compound	bond length (lab-measured) [Å]
CaTh(PO4)2 (brabantite, mean first-shell Th-O distance, for Th-O)	2.48